Measured properties

| formula | superconducting temperature [K], experimental |
|---|---|
| Ti (film, ion-sputtered thin film, enhanced over bulk) | 2.5 |
| YBa2Cu3O6.65 (film, underdoped, oxygen deficiency 0.35, (110)-oriented film) | 60 |
| YBa2Cu3O7 (ceramic, oxygen content given only as 6+delta) | 90 |
| Nb3Sn | 18 |
| SrTiO3 (n-type doped) | 0.38 |
| La1.85Sr0.15CuO4 (resistive midpoint, nominal oxygen content) | 39 |
| La1.8Ba0.2CuO4 (transition midpoint; nominal O4) | 25 |
| RhW (P63/mmc, A3, approximate) | 3.4 |
| KHgC8 (stage II graphite intercalation compound) | 1.9 |
| Hg0.9Re0.1Ba2Ca2Cu3O8 (polycrystal, Hg-1223, onset, as prepared, nominal Re content) | 134 |
| Bi2Sr2CaCu2O8 (2212) | 82 |
| As3Pd5 | 1.9 |
| HgBa2Ca2Cu3O8 (Hg-1223, optimized by O2 annealing) | 135 |
| GdBa2Cu3O7 (approximate) | 90 |
| CeCo(In0.9Cd0.1)5 (approximate, within antiferromagnetic state) | 1.2 |
| Hg0.7Cr0.3Sr2CaCu2O6.2 (polycrystal, 1212, onset, nominal starting composition, high-pressure synthesised) | 80 |